Experiment gives NbC (fcc) a melting point of 3500 °C.
Experiments find that Cs2HgSn3Se8 (orthorhombic, congruent) has a melting point of 595 °C.
Experiment gives XeF4 (solid) a melting point of 117.1 °C.
Experiments find that TiC (cubic) has a melting point of 3067 °C.
Experiment gives FeAs (Pnma) a melting point of 1030 °C.
Experiments find that K2BeF4 (α) has a melting point of 791 °C.
Experiments find that Au (nitrogen gas thermometer scale) has a melting point of 1062.4 °C.
Experiments find that Fe2Pu (Fd-3m, MgCu2 type, congruent) has a melting point of 1240 °C.
Experiments find that B (β-rhombohedral) has a melting point of 2050 °C.
Experiments find that K2Mg6(Al2Si6O20)F4 (fluorophlogopite) has a melting point of 1387 °C.
Experiments find that CeS2 (cubic) has a melting point of 1650 °C.
Experiments find that UO2 (fcc) has a melting point of 2847 °C.
Experiment gives RbZrF5 a melting point of 407 °C.
Experiments find that K2.15Pb1.70Sb8.15Se15 (monoclinic, congruent) has a melting point of 576 °C.
Experiments find that Al2O3 (corundum) has a melting point of 2051 °C.
Experiment gives Tl2O3 a melting point of 834 °C.
Experiments find that Ag2CdSnS4 (high-temperature modification, incongruent) has a melting point of 795 °C.
Experiment gives XeF2 (solid) a melting point of 129 °C.
Experiment gives NaSb (P21/c, monoclinic) a melting point of 465 °C.
Experiment gives YbFeMgO4 (approximate) a melting point of 1600 °C.
Experiments find that LuBr3 has a melting point of 960 °C.
Experiment gives MnTiO3 (ilmenite, incongruent) a melting point of 1400 °C.
Experiment gives Ce2C3 a melting point of 1505 °C.
Experiments find that SnBr4 has a melting point of 30 °C.